Laboratory data

When Y3Ga5O12 (garnet, 300 K) is measured, the elastic constant C44 is 95.5 GPa.